Reported measurements

Fe3.8Co64.2V2B22Si8 (amorphous) by measurement -> resistivity 120 μΩ cm
Sn (approximate value) by measurement -> resistivity 12 μΩ cm
Ga (orthorhombic, along b, 273 K) by measurement -> resistivity 7.5 μΩ cm
W (2000 K) by measurement -> resistivity 57 μΩ cm
PrB6 (298 K) by measurement -> resistivity 20 μΩ cm
Ta (Im-3m, bcc, 293 K) by measurement -> resistivity 12 μΩ cm
Pd5B2 (293 K) by measurement -> resistivity 26 μΩ cm
Sn (I41/amd, A5) by measurement -> resistivity 11 μΩ cm
Li (Im-3m, bcc, electrical conductivity, 300 K) by measurement -> resistivity 9.3 μΩ cm
Pb (given as conductivity, 273 K) by measurement -> resistivity 20 μΩ cm
Ni0.76Al0.24 (800 K) by measurement -> resistivity 77 μΩ cm
Al (annealed, 293 K) by measurement -> resistivity 2.8 μΩ cm